Experiment gives Cu2Cl(OH)3 (atacamite, printed as specific gravity) a density of 3.8 g/cm³.
Experiment gives Fe2O3 (hematite (α)) a density of 5.3 g/cm³.
Experiment gives FeAl2O4 (cubic, 298 K) a density of 4.3 g/cm³.
Experiments find that Ba2SnTe5 (monoclinic, calculated from lattice parameters) has a density of 5.8 g/cm³.
Experiments find that Ar (solid) has a density of 1.6 g/cm³.
Experiment gives Na2Ca2(Al2Si3O10)3(H2O)8 (mesolite) a density of 2.3 g/cm³.
Experiment gives MnCO3 (rhodochrosite, printed as specific gravity of mineral) a density of 3.7 g/cm³.
Experiments find that Cu2S (orthorhombic chalcocite) has a density of 5.8 g/cm³.
Experiments find that FeSi (ε (cubic), 300 K) has a density of 6.2 g/cm³.
Experiment gives CdY2S4 (Fd-3m, spinel, calculated from X-ray cell) a density of 3.9 g/cm³.
Experiments find that Ca2MgCl6(H2O)12 (tachyhydrite) has a density of 1.7 g/cm³.
Experiment gives PbF2 (cubic) a density of 7.7 g/cm³.
Experiments find that Br2(H2O)8 (solid, 298 K) has a density of 1.5 g/cm³.
Experiment gives Ni0.2Cu0.8Fe2O4 (Fd-3m, powder, cubic spinel) a density of 5.5 g/cm³.
Experiments find that LiAlSi2O6 (spodumene (alpha)) has a density of 3.2 g/cm³.
Experiment gives Al2SiO5 (andalusite, printed as specific gravity) a density of 3.2 g/cm³.
Experiment gives Na2BeSi2O6 (Fdd2, chkalovite) a density of 2.7 g/cm³.
Experiment gives Pb6Sb14S27 (zinkenite, calculated from unit cell) a density of 5.2 g/cm³.
Experiment gives TaC (NaCl type, theoretical (from lattice)) a density of 15 g/cm³.
Experiment gives CoSO4(H2O)5 (cobalt chalcanthite, specific gravity) a density of 2.2 g/cm³.
Experiment gives Tl2Ga2SnSe6 (tetragonal, X-ray density) a density of 6 g/cm³.
Experiments find that TiO2 (P42/mnm, powder, rutile, pigment, given as specific gravity) has a density of 4.2 g/cm³.
Experiment gives Ca5(PO4)3(OH) (hydroxylapatite, natural mineral, Holly Springs) a density of 3.2 g/cm³.
Experiment gives HgCl2 (293 K) a density of 5.5 g/cm³.